| formula | band gap [eV], experimental |
|---|---|
| Al0.53In0.47P (film, indirect, X-Γ PL peak energy, disordered alloy, on GaAs, photoluminescence, 12 K) | 2.35 |
| InAs (direct, Gamma8 to Gamma6) | 0.42 |
| CuAl0.5Ga0.5Se2 (from A exciton series, wavelength-modulated reflectivity, 10 K) | 2.21 |
| CdS (film, direct, annealed co-sputtered film, spectroscopic ellipsometry, 298 K) | 2.46 |
| AgInS2 (direct, 298 K) | 1.8 |
| Al2O3 (R-3c, trigonal, direct) | 8.3 |
| CuGaSe2 (I-42d, chalcopyrite, one of two values listed, 298 K) | 1.63 |
| Hg0.8Cd0.2Te (F-43m, zincblende, 0 K) | 0.06 |
| Si (Fd-3m, type II clathrate Si136, essentially guest-free) | 1.9 |
| BaCuTeF (P4/nmm, bulk, 298 K) | 2.3 |
| Pb6Sb14S27 (p-type, 295 K) | 1.38 |
| Si (indirect, X minimum, 298 K) | 1.12 |
| In0.83Al0.17N (P63mc, film, 3e+18 carriers per cm³, wurtzite, zero-density gap, corrected for Burstein-Moss shift and band-gap renormalization, spectroscopic ellipsometry, 298 K) | 1.14 |
| SiC (indirect, at low temperature) | 3.0 |
| AgBr | 2.9 |
| SiC (F-43m, 3C, below 5 K) | 2.4 |